{"formula": "Bi (hexagonal)", "source": "measured", "density [g/cm³]": 9.808}
{"formula": "Na8Si4Te10 (monoclinic, directly measured)", "source": "measured", "density [g/cm³]": 3.9}
{"formula": "Tl2S (carlinite)", "source": "measured", "density [g/cm³]": 8.1}
{"formula": "GaAs", "source": "measured", "density [g/cm³]": 5.33}